Reported measurements

Ba2NaNb5O15 (at 633 nm, orthorhombic, r42, low frequency (0 MHz)) | experimental | Pockels coefficient 92 pm/V
LiTaO3 (at 633 nm, r51) | experimental | Pockels coefficient 20 pm/V
LiTaO3 (at 633 nm, r33, clamped, modulation 1 MHz to 1 THz) | experimental | Pockels coefficient 33 pm/V
BaTiO3 (at 633 nm, r51, clamped) | experimental | Pockels coefficient 820 pm/V
ZnO (at 600 nm, r33) | experimental | Pockels coefficient 2.6 pm/V
Bi12SiO20 (at 515 nm, r41) | experimental | Pockels coefficient 4.5 pm/V
NaClO3 (at 589 nm, cubic (23), r41) | experimental | Pockels coefficient 0.4 pm/V
KH2PO4 (at 633 nm, KDP, r63, unclamped) | experimental | Pockels coefficient 11 pm/V